Q: What unit cell has been measured for SrCO3 (strontianite, aragonite type)?
A: a = 6.03 Å, b = 8.41 Å, c = 5.11 Å.

Q: What unit cell has been measured for ZnO (P63mc, wurtzite, strain-free)?
A: c = 5.2 Å.

Task: give the experimental result for La2S3 (I41/acd, β).
Answer: unit cell c = 20.62 Å

Task: give the experimental result for Li5BiO5 (monoclinic).
Answer: unit cell a = 9.96 Å, b = 4.15 Å, c = 5.94 Å

Task: give the experimental result for LaMgZn2 (polycrystal, small unidentified impurity phases present, 298 K).
Answer: unit cell a = 7.1 Å

Q: What unit cell has been measured for Al2O3 (θ (β-Ga2O3 type), A2/m setting)?
A: b = 2.9 Å, c = 11.8 Å.

Task: give the experimental result for Al67Cr28.5Si4.5 (P63/m, λ, λ-Al4Mn type).
Answer: unit cell a = 28.4 Å, c = 12.4 Å

Task: give the experimental result for Ba10(AsO4)6Cl2 (apatite).
Answer: unit cell a = 10.54 Å, c = 7.73 Å

Q: What unit cell has been measured for Rb1.80Na0.20ZrSi3O9(H2O)0.35 (R3, hilairite type, doubled c, Rb-exchanged hilairite, 150 C exchange, 298 K)?
A: a = 10.48 Å, c = 15.38 Å.

Task: give the experimental result for (YS)1.23NbS2 (misfit layer, NbS2 sublattice, C2).
Answer: unit cell a = 3.32 Å, b = 5.66 Å, c = 11.13 Å

Q: What unit cell has been measured for CeO1.722 (rhombohedral, fluorite-related, equivalent hexagonal subcell of fluorite-related structure, 298 K)?
A: a = 3.91 Å, c = 9.66 Å.

Q: What unit cell has been measured for Cu (polycrystal, electropolished, commercial-purity copper M1)?
A: a = 3.62 Å.

Task: give the experimental result for TiZn2 (P63/mmc, C14).
Answer: unit cell a = 5.07 Å, c = 8.23 Å

Task: give the experimental result for Al2Cu (θ', metastable precipitates in Al matrix).
Answer: unit cell a = 4.04 Å, c = 5.8 Å

Task: give the experimental result for Cu1.77S (digenite, pseudocubic, S-rich side, 298 K).
Answer: unit cell a = 5.55 Å

Q: What unit cell has been measured for CdS (F-43m, film, cubic (zincblende), chemical bath deposited on ITO, annealed in H2 at 250 C)?
A: a = 5.79 Å.

Q: What unit cell has been measured for La0.4Y0.6TiO3 (powder, orthorhombic perovskite, 298 K)?
A: a = 5.46 Å, b = 5.67 Å, c = 7.74 Å.

Task: give the experimental result for Zn2SiO4 (R-3, willemite).
Answer: unit cell a = 13.95 Å, c = 9.31 Å

Task: give the experimental result for (NH4)2PbFe(NO2)6 (J2_1 or related type, cubic).
Answer: unit cell a = 10.39 Å

Task: give the experimental result for CaZrO3 (orthorhombic perovskite).
Answer: unit cell b = 5.76 Å, c = 8.02 Å

Q: What unit cell has been measured for SiO2 (P3121, α-quartz)?
A: a = 4.91 Å, c = 5.4 Å.

Task: give the experimental result for MnWO4 (hübnerite).
Answer: unit cell a = 4.85 Å, b = 5.77 Å, c = 4.98 Å

Task: give the experimental result for Mg5(SiO4)2F2 (chondrodite, synthetic, a-unique setting, alpha = 109.2 deg).
Answer: unit cell a = 4.75 Å, b = 10.27 Å, c = 7.8 Å

Q: What unit cell has been measured for SrNb2O6 (monoclinic pseudo-orthorhombic, unique axis c, gamma near 90 deg)?
A: a = 11.02 Å, b = 7.73 Å, c = 5.6 Å.